Experimental results

Researchers measured CdGeP2 (300 K) and found that its spin-orbit splitting of the valence band is 0.11 eV. When CsBr is measured, the spin-orbit splitting of the valence band is 0.56 eV.